Laboratory data

formula	unit cell (measured)
Lu2O3 (Ia-3, C-type (cubic Mn2O3 type))	a = 10.375 Å
CaKAl3Si3O12(H2O)5 (willhendersonite, triclinic cell)	a = 9.206 Å, b = 9.216 Å, c = 9.5 Å
Ca2NH (rocksalt-based)	a = 10.13 Å
Nb74Ni6Ti9Zr5Co6 (polycrystal, bcc, Nb-rich phase in two-phase annealed alloy, composition by EDS)	a = 3.306 Å
RhPb2 (I4/mcm, CuAl2 type)	a = 6.674 Å
CoTe (P63/mmc, B8_1)	a = 3.89 Å, c = 5.373 Å
Cr2N (L'3)	a = 2.76 Å, c = 4.46 Å
Cu7TlSe4 (I-4, crookesite)	a = 10.446 Å, c = 3.931 Å
TaBr4 (orthorhombic)	c = 7.21 Å
Dy3Ni7B2 (P63/mmc, 298 K)	a = 5.078 Å
MnSeO3(H2O)2 (monoclinic)	a = 6.65 Å, b = 6.55 Å, c = 10.93 Å
Ta2WO8	a = 16.7 Å, b = 3.877 Å, c = 8.864 Å
Gd2Fe17 (R-3m, Th2Zn17 type)	a = 8.538 Å, c = 12.431 Å
LiMnPO4 (olivine)	a = 4.74 Å, b = 10.46 Å, c = 6.1 Å
InAs0.8Sb0.2 (cubic, melt-grown and zone refined)	a = 6.13 Å
(UO2)2GeO4(H2O)2	a = 8.179 Å, b = 11.515 Å, c = 19.379 Å
Nb6Ni16Si7 (Fm-3m, G phase, Mg6Mn23 type)	a = 11.24 Å
(NH4)2Co(BeF4)2(H2O)6	a = 9.269 Å, b = 12.541 Å, c = 6.136 Å
CrMn2O4 (I41/amd)	c = 8.752 Å
TaS3 (orthorhombic)	a = 36.804 Å, b = 15.177 Å, c = 3.34 Å
Fe3B (orthorhombic Fe3C type)	a = 5.43 Å, b = 6.66 Å, c = 4.45 Å
Pr7O6(BO3)(PO4)2 (monoclinic)	c = 12.45 Å
ThPt4Ge12 (Im-3, filled skutterudite)	a = 8.592 Å
Pu3Al (tetragonal, form with c/a < 1)	a = 4.53 Å, c = 4.475 Å